[experimental] NiO (lattice diffusion, for Ni): activation energy of diffusion = 2.56 eV
[experimental] TiAl (γ, Arrhenius regime, below about 1450 K, for Ti): activation energy of diffusion = 2.59 eV
[experimental] PbS (doped with 0.5 mol% Bi2S3, for S): activation energy of diffusion = 0.69 eV
[experimental] CdSe (Se-saturated, for Cd, 818 to 1212 K): activation energy of diffusion = 2.37 eV
[experimental] Si (for Tl, 1517 to 1611 K): activation energy of diffusion = 3.7 eV
[experimental] SiC (α, for Si, 2273 to 2573 K): activation energy of diffusion = 7.2 eV
[experimental] Si (intrinsic, positive vacancy term, for Si): activation energy of diffusion = 5.09 eV
[experimental] InSb (for Cu, 623 to 773 K): activation energy of diffusion = 1.08 eV
[experimental] Ge (for Cd): activation energy of diffusion = 4.4 eV
[experimental] Si (interstitial diffuser, for O, 1573 K): activation energy of diffusion = 2.44 eV
[experimental] KBr (intrinsic range, single-vacancy part (vacancy-pair contribution subtracted), for Br): activation energy of diffusion = 2.22 eV
[experimental] Si (mean of several published measurements, for B): activation energy of diffusion = 3.42 eV
[experimental] Si (above 700 C, interstitial oxygen, approximate value, for O): activation energy of diffusion = 2.5 eV
[experimental] Si (interstitial diffusion, for Na): activation energy of diffusion = 0.72 eV
[experimental] InSb (low D0, for Co): activation energy of diffusion = 0.39 eV
[experimental] TiO2 (P42/mnm, rutile, in air, for Ti, along a): activation energy of diffusion = 2.1032 eV